Measured properties

- SrF2: cohesive energy (measured) 367.1 kcal/mol
- GeO2 (P42/mnm, rutile): cohesive energy (measured) 340.9 kcal/mol
- SiO2 (experimental atomization energy of crystalline solid, per formula unit): cohesive energy (measured) 445.8 kcal/mol
- Cs (heat of formation of gaseous atoms): cohesive energy (measured) 19 kcal/mol
- Cd (atomisation enthalpy at 300 K, 300 K): cohesive energy (measured) 27 kcal/mol
- Sn (enthalpy of atomisation at 298 K, 298 K): cohesive energy (measured) 72.5 kcal/mol
- Al (sublimation energy, 0 K): cohesive energy (measured) 76 kcal/mol
- Nb: cohesive energy (measured) 184.5 kcal/mol
- C (graphite, heat of sublimation to monatomic carbon): cohesive energy (measured) 169.58 kcal/mol
- Ti (enthalpy of atomization at 298.15 K, 298 K): cohesive energy (measured) 112.5 kcal/mol
- Yb (heat of formation of gaseous atoms): cohesive energy (measured) 40 kcal/mol
- Gd: cohesive energy (measured) 95 kcal/mol
- Ru (P63/mmc, hcp, enthalpy of atomization, 298 K): cohesive energy (measured) 153 kcal/mol
- Cs (heat of sublimation to free atoms, 298 K): cohesive energy (measured) 18.8 kcal/mol
- Fe (latent heat of vaporization): cohesive energy (measured) 96.5 kcal/mol
- MnBr2 (experimental atomization energy per formula unit): cohesive energy (measured) 209.4 kcal/mol